Laboratory data

## La0.844Sr0.156F2.844 (film, DC conductivity, from ln(sigma T) vs 1/T, for F, 300 to 570 K)
Measured results
activation energy of ionic conduction: 643 meV